{"formula": "RbClO4 (298 K)", "source": "measured", "density [g/cm³]": 3.04}
{"formula": "Mg3Si4O10(OH)2 (talc)", "source": "measured", "density [g/cm³]": 2.71}
{"formula": "Re (73 K)", "source": "measured", "density [g/cm³]": 21.121}
{"formula": "CaTiSiO5 (titanite)", "source": "measured", "density [g/cm³]": 3.51}
{"formula": "BeSO4(H2O)4 (I-4c2, tetragonal H4_3)", "source": "measured", "density [g/cm³]": 1.711}
{"formula": "MnSi (given as specific gravity)", "source": "measured", "density [g/cm³]": 5.9}
{"formula": "Ce (gamma, 293 K)", "source": "measured", "density [g/cm³]": 6.77}
{"formula": "Na2B4O7(H2O)10 (C2/c, borax)", "source": "measured", "density [g/cm³]": 1.73}
{"formula": "LiLa3SiS7 (hexagonal, calculated from lattice parameters)", "source": "measured", "density [g/cm³]": 4.218}
{"formula": "Mg(ClO4)2(NH3)6 (293 K)", "source": "measured", "density [g/cm³]": 1.41}
{"formula": "NaCa3(UO2)(CO3)3(SO4)F(H2O)10 (schroeckingerite)", "source": "measured", "density [g/cm³]": 2.51}
{"formula": "Bi12SiO20", "source": "measured", "density [g/cm³]": 9.2}
{"formula": "Pd3SbTe4 (Fm-3m, borovskite, calculated from X-ray cell)", "source": "measured", "density [g/cm³]": 8.12}
{"formula": "K2PdO2 (Immm, X-ray density)", "source": "measured", "density [g/cm³]": 4.436}
{"formula": "FeS2 (Pa-3, pyrite, 298 K)", "source": "measured", "density [g/cm³]": 5.016}
{"formula": "Mn3Si (β)", "source": "measured", "density [g/cm³]": 6.6}